Reported measurements

In the laboratory, TaC0.904 (298 K) shows a formation enthalpy of -134.9 kJ/mol.
In the laboratory, AlBr3 (monoclinic, 298.15 K) shows a formation enthalpy of -514 kJ/mol.
According to lab measurements, CrBr2 (298 K) has a formation enthalpy of -302.1 kJ/mol.
In the laboratory, Cs2S (298 K) shows a formation enthalpy of -360 kJ/mol.
In the laboratory, SrI2 (298.15 K) shows a formation enthalpy of -561.49 kJ/mol.
According to lab measurements, Na2SiO3 (298 K) has a formation enthalpy of -1518 kJ/mol.
According to lab measurements, KAlSiO4 (kaliophilite, 298 K) has a formation enthalpy of -2050 kJ/mol.
In the laboratory, BeO (hexagonal, 298 K) shows a formation enthalpy of -609.4 kJ/mol.
In the laboratory, BeO (solid-1, 298 K) shows a formation enthalpy of -598.73 kJ/mol.
According to lab measurements, Te(OH)6 (298 K) has a formation enthalpy of -1299 kJ/mol.
According to lab measurements, Hg2Cl2 (298 K) has a formation enthalpy of -264.8 kJ/mol.
According to lab measurements, SiO2 (298 K) has a formation enthalpy of -910.9 kJ/mol.
In the laboratory, Ag2CrO4 shows a formation enthalpy of -728.36 kJ/mol.
According to lab measurements, Mg2Ge has a formation enthalpy of -108.78 kJ/mol.
According to lab measurements, Be(OH)2 (α, 298.15 K) has a formation enthalpy of -902.91 kJ/mol.
In the laboratory, MgPr shows a formation enthalpy of -34.3 kJ/mol.
In the laboratory, NiS (298 K) shows a formation enthalpy of -87.864 kJ/mol.
In the laboratory, IrO2 shows a formation enthalpy of -242 kJ/mol.
According to lab measurements, GeSe (298.15 K) has a formation enthalpy of -50.3 kJ/mol.
According to lab measurements, In(NO3)3 (298.15 K) has a formation enthalpy of -632 kJ/mol.
According to lab measurements, Ag2Se (α, third law, from vapour pressures at 1070-1170 K, 298 K) has a formation enthalpy of -40.9 kJ/mol.
According to lab measurements, Al2O3 (γ, 298 K) has a formation enthalpy of -1653 kJ/mol.
According to lab measurements, ZrS2 (α, 298 K) has a formation enthalpy of -577.39 kJ/mol.
In the laboratory, CuO (tenorite, 298 K) shows a formation enthalpy of -155.4 kJ/mol.